{"formula": "Al2O3 (polycrystal, α, for Al, 1943 to 2178 K)", "source": "measured", "activation energy of diffusion [kJ/mol]": 476}
{"formula": "TiC (for W)", "source": "measured", "activation energy of diffusion [kJ/mol]": 482}
{"formula": "NiAl (β, 63Ni tracer, stoichiometric, for Ni)", "source": "measured", "activation energy of diffusion [kJ/mol]": 307}
{"formula": "Ag0.9345Cu0.0655 (for Ag, 973 to 1123 K)", "source": "measured", "activation energy of diffusion [kJ/mol]": 182}
{"formula": "YBa2Cu3O7 (orthorhombic, tracer diffusion, for O, along b)", "source": "measured", "activation energy of diffusion [kJ/mol]": 119}
{"formula": "Fe (γ, for N)", "source": "measured", "activation energy of diffusion [kJ/mol]": 170}
{"formula": "Ca2MgSi2O7 (akermanite, nominally dry, for O)", "source": "measured", "activation energy of diffusion [kJ/mol]": 278}
{"formula": "Pd0.7Ag0.3 (dilute hydrogen, for H, 533 to 913 K)", "source": "measured", "activation energy of diffusion [kJ/mol]": 25}
{"formula": "Li2SO4 (high-temperature phase I, fcc sulphate lattice, 6Li tracer self-diffusion, for Li)", "source": "measured", "activation energy of diffusion [kJ/mol]": 43}
{"formula": "Pd (for Pd, 1300 to 1800 K)", "source": "measured", "activation energy of diffusion [kJ/mol]": 267}
{"formula": "Al (5.5-11.0 at.% Mg, for Mg, 670 to 850 K)", "source": "measured", "activation energy of diffusion [kJ/mol]": 119}
{"formula": "Al2O3 (α, undoped, lattice diffusion, very few experimental points, for Al)", "source": "measured", "activation energy of diffusion [kJ/mol]": 510}
{"formula": "Fe (γ, chemical diffusion, 0.4 wt% C, for C, 1273 to 1473 K)", "source": "measured", "activation energy of diffusion [kJ/mol]": 131}
{"formula": "CsCl (for Xe, 620 to 740 K)", "source": "measured", "activation energy of diffusion [kJ/mol]": 87}
{"formula": "Fe (bcc, for N)", "source": "measured", "activation energy of diffusion [kJ/mol]": 77}
{"formula": "Nb0.95Zr0.05 (chemical interdiffusion, for Nb, 1173 to 1873 K)", "source": "measured", "activation energy of diffusion [kJ/mol]": 333}
{"formula": "Co0.2Ni0.8 (intrinsic diffusion in concentration gradient, for Co, 1263 to 1423 K)", "source": "measured", "activation energy of diffusion [kJ/mol]": 270}
{"formula": "Hf (α, for C, 1393 to 2033 K)", "source": "measured", "activation energy of diffusion [kJ/mol]": 312}
{"formula": "Al0.9337Mg0.0663 (polycrystal, for Zn, 688 to 848 K)", "source": "measured", "activation energy of diffusion [kJ/mol]": 121}
{"formula": "SiO2 (quartz, for Ti)", "source": "measured", "activation energy of diffusion [kJ/mol]": 273}
{"formula": "Fe0.99Sb0.01 (chemical diffusion, for Sb, 973 to 1223 K)", "source": "measured", "activation energy of diffusion [kJ/mol]": 249}
{"formula": "Cu (polycrystal, for Cd, 983 to 1309 K)", "source": "measured", "activation energy of diffusion [kJ/mol]": 194}
{"formula": "Ag (for Ag, 893 to 1073 K)", "source": "measured", "activation energy of diffusion [kJ/mol]": 191}
{"formula": "Al0.18Fe0.82 (polycrystal, α, ferromagnetic state, for Fe, 816 to 953 K)", "source": "measured", "activation energy of diffusion [kJ/mol]": 198}
{"formula": "Al (for H)", "source": "measured", "activation energy of diffusion [kJ/mol]": 16}
{"formula": "Fe (Im-3m, polycrystal, α, paramagnetic, for Cr, 1043 to 1150 K)", "source": "measured", "activation energy of diffusion [kJ/mol]": 271}
{"formula": "SrO (for Sr, 1723 to 1873 K)", "source": "measured", "activation energy of diffusion [kJ/mol]": 449}
{"formula": "CuS (for Cu, 423 to 583 K)", "source": "measured", "activation energy of diffusion [kJ/mol]": 80}
{"formula": "Rb (polycrystal, for Rb, 250 to 313 K)", "source": "measured", "activation energy of diffusion [kJ/mol]": 39}
{"formula": "Ti (β, low-temperature term of two-exponential fit, for V, 1200 to 1820 K)", "source": "measured", "activation energy of diffusion [kJ/mol]": 146}
{"formula": "Ca (for U, 773 to 973 K)", "source": "measured", "activation energy of diffusion [kJ/mol]": 146}
{"formula": "Mg (for La, 813 to 871 K)", "source": "measured", "activation energy of diffusion [kJ/mol]": 102}